Values from experiment

Cu0.5Zn0.5Fe2O4 (heated in air, slowly cooled) | measured | Curie temperature 420 K
Sn0.946Mn0.054Te (5.5e+20 carriers per cm³) | measured | Curie temperature 7.5 K